Measured properties

## Si (n-type Si, with PtSi)
Measured results
Schottky barrier for electrons: 880 meV

## MoS2 (with Ti)
Measured results
Schottky barrier for electrons: 50 meV

## MoTe2 (exfoliated channel, flat-band condition, with Ti)
Measured results
Schottky barrier for electrons: 50 meV

## Si (n-type, with PtSi)
Measured results
Schottky barrier for electrons: 880 meV

## MoS2 (monolayer, flatband barrier, direct contact without hBN, with Co)
Measured results
Schottky barrier for electrons: 38 meV

## Si (n-type Si, with TiSi2)
Measured results
Schottky barrier for electrons: 600 meV

## MoS2 (from transistor contacts, with Pt)
Measured results
Schottky barrier for electrons: 230 meV

## Si (n-type Si, with Pd2Si)
Measured results
Schottky barrier for electrons: 730 meV